Laboratory data

In the laboratory, YbAl3(BO3)4 (R32, huntite) shows a unit cell of a = 9.278 Å, c = 7.213 Å.

According to lab measurements, KHCO3 (high-temperature phase, C2/m, 353 K) has a unit cell of a = 15.194 Å, b = 5.64 Å, c = 3.734 Å.

According to lab measurements, C (hexagonal, from graphite heated in argon at about 2500 K) has a unit cell of a = 5.33 Å, c = 12.24 Å.

According to lab measurements, PrMnO3 (orthorhombic) has a unit cell of b = 5.787 Å, c = 7.575 Å.

According to lab measurements, Li1.2(Ni0.15Mn0.55Co0.1)O2 (R-3m, NaFeO2 type) has a unit cell of a = 2.853 Å, c = 14.234 Å.

In the laboratory, VO1.02 (Fm-3m, NaCl type) shows a unit cell of a = 4.077 Å.

In the laboratory, LiNiPO4 (olivine) shows a unit cell of a = 10.03 Å, b = 5.853 Å, c = 4.68 Å.

In the laboratory, Bi (R-3m, A7) shows a unit cell of a = 4.533 Å, c = 11.797 Å.

In the laboratory, SiO2 (powder, quartz) shows a unit cell of c = 5.402 Å.

In the laboratory, Co0.1Fe2.9O4 (powder, inverse spinel) shows a unit cell of a = 8.395 Å.

In the laboratory, Nb0.01V0.5Ti0.49 (Im-3m, β (bcc)) shows a unit cell of a = 3.166 Å.

According to lab measurements, MnNi (tP4) has a unit cell of a = 3.75 Å.

In the laboratory, Al2O3 (R-3c, sapphire) shows a unit cell of a = 4.762 Å, c = 12.995 Å.

In the laboratory, Rh2MnIn (B2, B2 disordered, doubled L2_1-type cell) shows a unit cell of a = 6.287 Å.

In the laboratory, Tl2S (distorted CdI2 superstructure, hR27, hexagonal axes) shows a unit cell of a = 12.22 Å, c = 18.21 Å.

According to lab measurements, Nd0.5Gd1.5Fe16Co (R-3m, powder, Th2Zn17 type, 298 K) has a unit cell of a = 8.501 Å, c = 12.5 Å.

According to lab measurements, Ni2.86Te2 (P4/nmm, tetragonal, high-temperature form) has a unit cell of a = 3.782 Å, c = 6.062 Å.

According to lab measurements, NaNO3 (R-3c, calcite type) has a unit cell of a = 5.07 Å, c = 16.81 Å.

According to lab measurements, C (graphite) has a unit cell of a = 2.46 Å, c = 6.67 Å.

In the laboratory, Ti5O9 (triclinic, 298 K) shows a unit cell of b = 7.12 Å.

In the laboratory, CdGa2Se4 (I-4, defect chalcopyrite, 298 K) shows a unit cell of a = 5.743 Å, c = 10.73 Å.

In the laboratory, FeSe0.5Te0.5 (P4/nmm, polycrystal, tetragonal P4/nmm, 16 K) shows a unit cell of a = 3.791 Å, c = 5.939 Å.

In the laboratory, MnGeO3 (orthopyroxene (enstatite type)) shows a unit cell of a = 19.245 Å.

According to lab measurements, PmOI (P4/nmm, PbFCl type) has a unit cell of a = 4 Å, c = 9.18 Å.

According to lab measurements, LaRu4As12 (Im-3, filled skutterudite) has a unit cell of a = 8.508 Å.

In the laboratory, CsTmSiS4 (orthorhombic) shows a unit cell of a = 6.303 Å, b = 6.647 Å, c = 17.629 Å.

According to lab measurements, Ca (P63/mmc, hcp, 723 K) has a unit cell of a = 3.98 Å, c = 6.52 Å.

According to lab measurements, Pr3Ni13B2 (P6/mmm, 298 K) has a unit cell of a = 5.048 Å.

According to lab measurements, Er0.6Y0.4Al3(BO3)4 (R32, huntite type) has a unit cell of a = 9.26 Å, c = 7.18 Å.

According to lab measurements, ZrO2 (P42/nmc, tetragonal) has a unit cell of a = 3.601 Å, c = 5.179 Å.

In the laboratory, Ba(Y0.5Ta0.5)O3 (perovskite, (NH4)3FeF6 structure) shows a unit cell of a = 8.433 Å.

In the laboratory, CoSbS (pararammelsbergite type, 298 K) shows a unit cell of b = 5.953 Å.